Reported measurements

formula, source, elastic constant C44 [GPa]
"KNbO3 (Pm-3m, cubic, high-temperature cubic phase)", lab-measured, 90
ZnSe (cubic), lab-measured, 44.1
"PbSe (Fm-3m, 298 K)", lab-measured, 15.91
Fe (bcc), lab-measured, 115